Table 2. Bandgap of some solids
Material	$E_g$ (eV)
CuY₃GeS₇	2.12
NbS₂Cl₂	1.89
As₄S₄	2.5
InS	1.9
TlV₆S₈	0
CrSBr	1.5